PbS (galena, mean over 16-49 C, natural cleavage piece, 289 to 322 K) | experimental | heat capacity 49 J/(mol K)
C (diamond, 273 to 373 K) | experimental | heat capacity 6.2 J/(mol K)
CsOH (298 K) | experimental | heat capacity 68 J/(mol K)
LiH (298.15 K) | experimental | heat capacity 28 J/(mol K)
Zn (mean over range, 273 to 373 K) | experimental | heat capacity 26 J/(mol K)
GeO2 (298 K) | experimental | heat capacity 56 J/(mol K)
H2O (ice, 270 K) | experimental | heat capacity 38 J/(mol K)
CoSe2 (extrapolated from heat capacity measurements, 298.15 K) | experimental | heat capacity 76 J/(mol K)
Tb2O3 | experimental | heat capacity 115 J/(mol K)
NiSO4 (298.15 K) | experimental | heat capacity 98 J/(mol K)
KAlSiO4 (kaliophillite, 298.15 K) | experimental | heat capacity 120 J/(mol K)
Ag2Al (298 K) | experimental | heat capacity 75 J/(mol K)
HfI4 (298.15 K) | experimental | heat capacity 144 J/(mol K)
Mg3Si2O5(OH)4 (serpentine, 273 K) | experimental | heat capacity 263 J/(mol K)
Si (intrinsic, pure) | experimental | heat capacity 20 J/(mol K)
ZrO2 (273 to 373 K) | experimental | heat capacity 55 J/(mol K)